As measured, SiO2 (amorphous, film, 12.5 nm gate oxide grown on early SIMOX material) is found to have a breakdown field of 10 MV/cm.

As measured, CaF2 (film, epitaxial on Si(100)) is found to have a breakdown field of 0.5 MV/cm.